Laboratory data

MgAl7O11.5 (Fd-3m, spinel, along [101]) | measured | longitudinal speed of sound 10.31 km/s
GeO2 (P42/mnm, rutile, Hill average of single-crystal elastic constants, 293 K) | measured | longitudinal speed of sound 8.56 km/s
CaO (isotropic average from elastic moduli, 1200 K) | measured | longitudinal speed of sound 7.64 km/s
Pb5Ge3O11 (trigonal, Hill average of single-crystal constants, adiabatic, 298 K) | measured | longitudinal speed of sound 3.105 km/s
CoF2 (P42/mnm, polycrystal, rutile) | measured | longitudinal speed of sound 5.44 km/s
GaN (P63mc, wurtzite, derived from elastic constants, along [001]) | measured | longitudinal speed of sound 8.04 km/s
CaF2 (Fm-3m, fluorite, bulk (plate) velocity, X-cut, along [100]) | measured | longitudinal speed of sound 7.18 km/s
RbCoF3 (Pm-3m, perovskite (cubic), Hill average from single-crystal constants, 295 K) | measured | longitudinal speed of sound 5.286 km/s
Al | measured | longitudinal speed of sound 6.38 km/s
Ti (iodide titanium crystal bar) | measured | longitudinal speed of sound 6.05 km/s
FeS2 (Pa-3, pyrite) | measured | longitudinal speed of sound 8.4 km/s
MgSiO3 (orthorhombic perovskite, direction given as direction cosines to a, b, c, along [0.0314 -0.0375 0.9988], 298 K) | measured | longitudinal speed of sound 10.23 km/s
Bi12GeO20 (along [111]) | measured | longitudinal speed of sound 3.3 km/s
FeCO3 (R-3c, siderite) | measured | longitudinal speed of sound 6.96 km/s
In (solid, probably near melting point) | measured | longitudinal speed of sound 2.6 km/s
CaAl2Si2O8 (Ca-feldspar) | measured | longitudinal speed of sound 7.05 km/s
BN (hexagonal) | measured | longitudinal speed of sound 5.03 km/s
(Fe0.17Mg0.72Ca0.11)3Al2Si3O12 (Ia-3d, garnet, along [110]) | measured | longitudinal speed of sound 8.6 km/s
Mg1.86Fe0.14SiO4 (olivine, along [011]) | measured | longitudinal speed of sound 7.976 km/s
Mg1.86Fe0.14SiO4 (Pnma, olivine) | measured | longitudinal speed of sound 8.419 km/s
In (298 K) | measured | longitudinal speed of sound 2.46 km/s
NaCl (isotropic average from single-crystal constants, 300 K) | measured | longitudinal speed of sound 4.56 km/s
KCl (isotropic average from single-crystal constants, 800 K) | measured | longitudinal speed of sound 3.48 km/s
Mg0.85Fe0.15SiO3 (orthopyroxene, quasi-longitudinal, along [101]) | measured | longitudinal speed of sound 8.015 km/s
AlN | measured | longitudinal speed of sound 11 km/s
Sn (298 K) | measured | longitudinal speed of sound 3.32 km/s
Mg (isotropic material) | measured | longitudinal speed of sound 5.8 km/s
Hf0.9Y0.2O2.1 (Fm-3m, fluorite, Hill average of measured single-crystal constants, 298 K) | measured | longitudinal speed of sound 5.996 km/s
MgAl2O4 (spinel, mean value for mineral) | measured | longitudinal speed of sound 9.95 km/s
BaSO4 (barite, isotropic polycrystalline average) | measured | longitudinal speed of sound 4.37 km/s
NaBr (298 K) | measured | longitudinal speed of sound 3.33 km/s
Ag (polycrystal, 293 K) | measured | longitudinal speed of sound 3.6 km/s